Experimental results

compound	elastic constant C15 (experimental) [GPa]
Be2SiO4 (R-3, phenacite, 298 K)	3.5